Measured properties

[measured] FePO4 (orthorhombic Pbca): unit cell = a = 9.171 Å, b = 9.456 Å, c = 8.675 Å
[measured] Cu3YS3 (P-3, trigonal): unit cell = a = 3.9 Å, c = 6.35 Å
[measured] Bi4Ti3O12 (ceramic, orthorhombic): unit cell = a = 5.45 Å, b = 5.411 Å, c = 32.817 Å
[measured] LiVO3 (tentative monoclinic cell, possibly triclinic): unit cell = b = 8.406 Å, c = 5.874 Å
[measured] CrAs (B31 (MnP type), axis setting with shortest axis c): unit cell = a = 6.21 Å, c = 3.48 Å
[measured] Sr (Fm-3m, fcc (A1), 293 K): unit cell = a = 6.086 Å
[measured] YAl3(BO3)4: unit cell = c = 7.256 Å
[measured] EuRu4P12 (Im-3, filled skutterudite): unit cell = a = 8.041 Å